Values from experiment

[measured] La2CuO4 (approximate, extrapolated to 0 K): static permittivity = 70
[measured] Si3N4: static permittivity = 7.4
[measured] SnO2 (at 10 kHz-10 GHz, in the basal plane, 298 K): static permittivity = 14
[measured] TiTe3O8 (ceramic, microwave, about 4 GHz, 12% porosity): static permittivity = 36
[measured] Al2SiO5 (sillimanite, 298 K): static permittivity = 11
[measured] (Ni0.3333Nb0.6667)0.4Ti0.6O2 (ceramic, microwave frequency): static permittivity = 89.4
[measured] HIO3 (at 1 kHz, along b, 298 K): static permittivity = 12.4
[measured] CdTe (300 K): static permittivity = 10.5
[measured] CaTi0.4Mg0.2Nb0.4O3 (ceramic, at microwave frequency): static permittivity = 48
[measured] PbSe (Fm-3m, rock salt, 300 K): static permittivity = 230
[measured] Al2O3 (R-3c, sapphire, at 10 GHz, along c, 1073 K): static permittivity = 13.5
[measured] Ba10Ta7.04Sn1.2O30 (at microwave frequency): static permittivity = 16